Measured properties

When PbBr2 (PbCl2 type, 298 K) is measured, the formation enthalpy is -66.3 kcal/mol. Researchers measured Ba(ClO4)2 and found that its formation enthalpy is -187.93 kcal/mol. When BeCl2 (α') is measured, the formation enthalpy is -117.1 kcal/mol. Researchers measured PrBr3 (298 K) and found that its formation enthalpy is -225 kcal/mol. When Zn(NH4)2(SO4)2(H2O)6 is measured, the formation enthalpy is -954.5 kcal/mol. When LiNH2 (tetragonal, 298 K) is measured, the formation enthalpy is -43.5 kcal/mol. Researchers measured CuO (298 K) and found that its formation enthalpy is -37.2 kcal/mol. Researchers measured RbO2 (298 K) and found that its formation enthalpy is -66.6 kcal/mol.